Laboratory data

composition & method & unit cell \\
\hline
Mg3Dy (Fm-3m, BiF3 type) & experiment & a = 7.3 Å \\
PbSeO4 (powder, β) & experiment & a = 8.59 Å, b = 5.63 Å, c = 7.13 Å \\
Al4Ta3O13(OH) (P6/m, simpsonite) & experiment & a = 7.38 Å, c = 4.51 Å \\
ScMn6Ge6 (HfFe6Ge6 type) & experiment & a = 5.18 Å, c = 8.1 Å \\
ScH2 (face-centred cubic) & experiment & a = 4.78 Å \\
Ti2InC (P63/mmc) & experiment & a = 3.13 Å, c = 14.06 Å \\
(Li(NH3)4)4Sn4(NH3)4 & experiment & a = 16.27 Å, b = 10.59 Å, c = 20.7 Å \\
PdTe2 (hexagonal) & experiment & a = 4.04 Å, c = 5.11 Å \\
U3Bi4 (I-43d, Th3P4 type) & experiment & a = 9.35 Å \\
Mg21Ga5Hg3 (I41/a, Ge8Pd21 type) & experiment & a = 14.54 Å, c = 11.6 Å \\
SrAl0.01Ti0.99O3 (ceramic, cubic perovskite) & experiment & a = 3.9 Å \\
As (arsenolamprite) & experiment & a = 3.63 Å, b = 4.45 Å, c = 10.96 Å \\